## Bi (solid at melting point, 544 K)
Measured results
resistivity: 290.8 μΩ cm

## Mg (600 K)
Measured results
resistivity: 9.52 μΩ cm

## C8K (stage 1 graphite intercalation compound, in the basal plane)
Measured results
resistivity: 9.09 μΩ cm

## V2O3 (film, static conductivity, approximate, 210 nm film on c-cut sapphire, 298 K)
Measured results
resistivity: 1000 μΩ cm

## Ni (Fm-3m, fcc, 273 to 298 K)
Measured results
resistivity: 6.84 μΩ cm

## WSi2 (film, film annealed at 900 C)
Measured results
resistivity: 100 μΩ cm

## Cu (pure, annealed)
Measured results
resistivity: 1.7241 μΩ cm

## Cs (heading says room temperature, text says near 0 C)
Measured results
resistivity: 19 μΩ cm

## Cu (conductivity, soft (annealed), 293 K)
Measured results
resistivity: 1.75 μΩ cm

## Ni95Co5
Measured results
resistivity: 10 μΩ cm

## As (polycrystal, 298 K)
Measured results
resistivity: 31.7 μΩ cm

## Sn (bulk, 293 K)
Measured results
resistivity: 11.5 μΩ cm

## Co (P63/mmc, α (hcp), 293 K)
Measured results
resistivity: 6.25 μΩ cm

## Fe
Measured results
resistivity: 10.8 μΩ cm

## Al (printed as conductivity, 273 K)
Measured results
resistivity: 2.5 μΩ cm

## W0.901Re0.099 (powder-metallurgy alloy, composition converted from 10 wt% Re, 293 K)
Measured results
resistivity: 17.2 μΩ cm